Reported measurements

formula & method & unit cell \\
\hline
Li2S (antifluorite) & experiment & a = 5.719 Å \\